Measured properties

Experiments find that Ca0.75Sr0.25F2 (fluorite) has a microindentation hardness of 199 kgf/mm². Experiment gives FeAsS (arsenopyrite, natural mineral, mean value) a microindentation hardness of 1090 kgf/mm². Experiment gives Mo2B5 (50 g load) a microindentation hardness of 2350 kgf/mm². Experiment gives NiAs2 (rammelsbergite, natural mineral, mean value) a microindentation hardness of 712 kgf/mm². Experiment gives CuAl (intermetallic layer in Al-Cu diffusion couple) a microindentation hardness of 648 kgf/mm².